Values from experiment

compound, source, density [g/cm³]
"(ZrO2)0.97(Y2O3)0.03 (P42/nmc, ceramic, tetragonal, over 99% dense, spark plasma sintered at 1200 C)", lab-measured, 6
SiC (α (hexagonal)), lab-measured, 3.2
SnOF2 (cubic), lab-measured, 4.77
CsF, lab-measured, 4.6
CdO, lab-measured, 8
"ThCr2Si2 (I4/mmm, ThCr2Si2 type, X-ray density)", lab-measured, 7.53
Mg4(Si2O5)3(OH)2(H2O)6 (sepiolite), lab-measured, 2
KAl3(SO4)2(OH)6, lab-measured, 2.7
"SiC (α, hexagonal)", lab-measured, 3.22
SrF2, lab-measured, 4.21
Ho (288 to 298 K), lab-measured, 8.76
"Al2O3 (whisker, from specific gravity)", lab-measured, 3.9
"LiF (given as specific gravity, 298 K)", lab-measured, 2.639
"Pu (Fm-3m, δ, fcc, 593 K)", lab-measured, 15.92
Os (hcp), lab-measured, 22.59
Yb (form stable up to 789 C), lab-measured, 6.977